## Ca3Fe2Si3O12 (Ia-3d, andradite, garnet, 96 mol% andradite, 298 K)
Experimental results
elastic constant C44: 85 GPa

## K (90 K)
Experimental results
elastic constant C44: 2.6 GPa

## PbTe (Fm-3m, rock salt, 300 K)
Experimental results
elastic constant C44: 13 GPa

## (Mg0.85Fe0.11)2SiH0.16O4 (Fd-3m, ringwoodite, hydrous, 298 K)
Experimental results
elastic constant C44: 112 GPa